Task: give the experimental result for Fe0.03Pd0.97 (disordered fcc, for Pd).
Answer: ordered moment 0.15 μB

Q: What ordered moment has been measured for Fe0.52Rh0.48 (Pm-3m, CsCl type, Fe on Fe sites (FeI), for Fe)?
A: 3.2 μB.

Task: give the experimental result for Mn2Sb (P4/nmm, Cu2Sb type, site M(II), for Mn).
Answer: ordered moment 3.87 μB

Task: give the experimental result for Fe0.681Mn0.070Al0.249 (disordered, disordered alloy, for Mn).
Answer: ordered moment 1.7 μB

Q: What ordered moment has been measured for Pr2Fe14B (P42/mnm, 4g site, for Pr, 77 K)?
A: 2.8 μB.

Q: What ordered moment has been measured for CeOs2Al10 (for Ce)?
A: 0.29 μB.

Task: give the experimental result for ZnFe2O4 (Fd-3m, for Fe, 4.2 K).
Answer: ordered moment 4 μB

Q: What ordered moment has been measured for Fe2SiO4 (Pnma, Fe I site, for Fe, 4.2 K)?
A: 4 μB.

Q: What ordered moment has been measured for ThMn2Ge2 (approximate, common to the compound series, for Mn, 80 K)?
A: 1.8 μB.

Task: give the experimental result for HoNi4B (for Ho, 1.6 K).
Answer: ordered moment 6.7 μB

Q: What ordered moment has been measured for ErNi2B2C (staggered ordered moment, for Er, in the basal plane)?
A: 7.2 μB.

Q: What ordered moment has been measured for Co2SiO4 (Pnma, Co2 (4c) site, for Co, 2.5 K)?
A: 3.35 μB.

Task: give the experimental result for Ni0.9Mn0.1 (in 20 kOe field, for Mn, 298 K).
Answer: ordered moment 2.17 μB

Task: give the experimental result for YBa2Cu2.97Fe0.03O6.2 (saturation, M2 site (Cu2 planes), site average with Fe, for Cu).
Answer: ordered moment 0.45 μB

Q: What ordered moment has been measured for Cr0.3Pt0.7 (Pm-3m, Cu3Au type, Cr moment assumed equal on Cr and Pt sites, for Cr, 298 K)?
A: 2.56 μB.

Task: give the experimental result for Fe3Si (Mn3Si type, one of two inequivalent Fe sites, for Fe).
Answer: ordered moment 2.4 μB